Experimental results

Measurements on RbCuZnS2 (tetragonal, along a) yield a unit cell of a = 3.958 Å.
Measurements on CrS (P63/mmc, NiAs type) yield a unit cell of c = 5.75 Å.